Reported measurements

## SmS (Fm-3m, cubic)
Experimental results
unit cell: a = 5.97 Å